Experimental results

- (KNbO3)0.75(BiFeO3)0.25: band gap (measured) 2.75 eV
- SnWO4 (α (orthorhombic), indirect, approximate): band gap (measured) 1.7 eV
- In10Pb5.5Fe1.5S22 (monoclinic): band gap (measured) 0.95 eV
- Ge7SnSb2Te7Se4 (crystalline state): band gap (measured) 0.62 eV